composition, source, refractive index
"SrWO4 (I41/a, at 589.3 nm, scheelite, in the basal plane)", lab-measured, 1.8947
"(CaO)3Al2O3(CaSO4)3(H2O)31 (at 589 nm, ettringite, along c)", lab-measured, 1.458
"Ca(NO3)2(H2O)4 (at 589 nm, monoclinic, greatest principal value, 298 K)", lab-measured, 1.504
"KH2PO4 (at 500 nm, along c)", lab-measured, 1.472